Laboratory data

composition & method & unit cell \\
\hline
Sr (Im-3m, γ (bcc), phase stable above 878 K) & experiment & a = 4.87 Å \\
SrBi2Ta1.6W0.4O9 (ceramic, sintered at 1200 C) & experiment & a = 5.523 Å, b = 5.494 Å, c = 25.086 Å \\
Rb2O (Fm-3m, antifluorite) & experiment & a = 6.742 Å \\
PbTe (300 K) & experiment & a = 6.46 Å \\
BaCrO3 (P63/mmc, 6H) & experiment & a = 5.629 Å, c = 13.698 Å \\
Sc5Cl8N & experiment & a = 17.85 Å, b = 3.55 Å, c = 12.09 Å \\
CuAl6(PO4)4(OH)8(H2O)4 (turquois, triclinic) & experiment & a = 7.424 Å, b = 7.629 Å, c = 9.91 Å \\
SiO2 (β-cristobalite, cubic) & experiment & a = 7.138 Å \\
Fe0.98O (Fm-3m, powder, NaCl-type cubic (B1)) & experiment & a = 4.323 Å \\
CaMgSi2O6 (diopside) & experiment & a = 9.746 Å, b = 8.899 Å, c = 5.251 Å \\
Au1.93La6Si2S14 (hexagonal, 100 K) & experiment & a = 10.38 Å, c = 5.825 Å \\
Ni2P (as-cast multiphase sample, about 0.2 at.% Sn) & experiment & c = 3.39 Å \\
TbSe (Fm-3m, NaCl type) & experiment & a = 5.741 Å \\
Ta2B (I4/mcm, CuAl2 type (C16)) & experiment & a = 5.78 Å, c = 4.86 Å \\
HgCl(SCN) (orthorhombic) & experiment & a = 10.16 Å, b = 4.23 Å, c = 10.4 Å \\
Be (P63/mmc, A3 (hexagonal close-packed), 298 K) & experiment & a = 2.286 Å, c = 3.585 Å \\
Nb3Al (Pm-3n, Cr3Si type) & experiment & a = 5.187 Å \\
Ce2Al(SiO4)2(OH) (törnebohmite) & experiment & a = 7.383 Å, b = 5.673 Å, c = 16.937 Å \\
Xe (solid, 88 K) & experiment & a = 6.25 Å \\
Pb2Bi2S5 (cosalite) & experiment & c = 4.061 Å \\
PbZn2(AsO4)2(H2O)2 (helmutwinklerite, triclinic supercell) & experiment & a = 22.4 Å, b = 22.44 Å, c = 7.62 Å \\
K2Mn2(BeF4)3 (P213, powder, langbeinite type) & experiment & a = 10.102 Å \\
Zr4Sn (Pm-3n, Cr3Si type) & experiment & a = 5.65 Å \\
SmCo4B (P6/mmm, CeCo4B type, 298 K) & experiment & c = 6.888 Å \\
Na2Au (tetragonal) & experiment & a = 7.417 Å, c = 5.522 Å \\
HoMnB4 (298 K) & experiment & a = 5.901 Å, b = 11.38 Å, c = 3.428 Å \\
LiMn2O4 (powder, orthorhombic, average structure, 230 K) & experiment & a = 8.279 Å, b = 8.244 Å, c = 8.198 Å \\
Na12K3Ca6Fe3Zr3Si26O73(OH)Cl2 (R3m, davinciite) & experiment & a = 14.296 Å, c = 30.023 Å \\
Ca0.03WO3 (tetragonal perovskite tungsten bronze) & experiment & a = 5.244 Å, c = 3.873 Å \\
Re (hexagonal) & experiment & a = 2.76 Å, c = 4.46 Å \\
Tl2Ba2Ca3Cu4O12 (I4/mmm, 2234, tetragonal I4/mmm, oxygen content 12+delta) & experiment & a = 3.9 Å, c = 42 Å \\
Au (Fm-3m, fcc, printed as angstrom, probably old kX scale, 293 K) & experiment & a = 4.07 Å \\